Experimental results

According to lab measurements, CsMnBr3 (P63/mmc, three-dimensional ordering of quasi-one-dimensional chains) has a Néel temperature of 8.3 K.